{"formula": "K0.80TiSe2", "source": "measured", "unit cell": "a = 3.612 Å"}
{"formula": "AgCl", "source": "measured", "unit cell": "a = 5.514 Å"}
{"formula": "Cu7Sn3S10 (tetragonal)", "source": "measured", "unit cell": "a = 5.416 Å, c = 10.832 Å"}
{"formula": "UO3 (β)", "source": "measured", "unit cell": "a = 3.91 Å, b = 14.33 Å, c = 10.34 Å"}
{"formula": "InGaCoO4 (R-3m, (1,1)-type)", "source": "measured", "unit cell": "c = 25.86 Å"}
{"formula": "FeS2 (Pa-3, pyrite)", "source": "measured", "unit cell": "a = 5.417 Å"}
{"formula": "NdV2Al20 (Fd-3m, CeCr2Al20 type)", "source": "measured", "unit cell": "a = 14.55 Å"}
{"formula": "SiC (15R1 (cchch stacking), hexagonal axes)", "source": "measured", "unit cell": "a = 3.073 Å, c = 37.7 Å"}
{"formula": "IrSn1.5Te1.5 (trigonal)", "source": "measured", "unit cell": "c = 16.167 Å"}
{"formula": "Yb3Ni11Ge4 (P63/mmc, Sc3Ni11Si4 type)", "source": "measured", "unit cell": "a = 8.259 Å, c = 8.648 Å"}
{"formula": "Lu3C (Pm-3m, Fe4N type, cubic)", "source": "measured", "unit cell": "a = 4.965 Å"}
{"formula": "K2CuCl4(H2O)2 (H4_1 type)", "source": "measured", "unit cell": "a = 7.47 Å, c = 7.9 Å"}
{"formula": "K2Mg6Si6Al2O20F4 (fluorophlogopite, monoclinic, regression of lattice parameter data, value at 0 C, 273 K)", "source": "measured", "unit cell": "a = 5.306 Å, c = 10.13 Å"}
{"formula": "K0.33MoO3 (monoclinic red bronze)", "source": "measured", "unit cell": "a = 14.278 Å, b = 7.723 Å, c = 6.387 Å"}
{"formula": "Fe4.75Ni5.25S8 (pentlandite, cubic)", "source": "measured", "unit cell": "a = 10.095 Å"}
{"formula": "Au0.190Ag0.810", "source": "measured", "unit cell": "a = 4.074 Å"}
{"formula": "BN (h-BN, 298 K)", "source": "measured", "unit cell": "a = 2.504 Å, c = 6.66 Å"}
{"formula": "(NH4)2SO4 (orthorhombic, above -50 C)", "source": "measured", "unit cell": "a = 5.98 Å, b = 10.62 Å, c = 7.78 Å"}
{"formula": "GdBa2Cu3O7 (oxygen-deficient O(7-x))", "source": "measured", "unit cell": "c = 11.699 Å"}
{"formula": "Ca4Be2Al2Si9O26(OH)2 (bavenite)", "source": "measured", "unit cell": "a = 23.19 Å, b = 5.005 Å, c = 19.39 Å"}
{"formula": "YbTm2Se4 (β, Yb3S4 type)", "source": "measured", "unit cell": "a = 13 Å, b = 13.4 Å, c = 4 Å"}
{"formula": "Zn3O(SO4)2", "source": "measured", "unit cell": "a = 7.867 Å, b = 6.7 Å, c = 7.374 Å"}
{"formula": "Pr4Ni2Ti3Si4O22", "source": "measured", "unit cell": "a = 13.57 Å, b = 5.655 Å, c = 11.7 Å"}
{"formula": "Nb3Ga (annealed)", "source": "measured", "unit cell": "a = 5.17 Å"}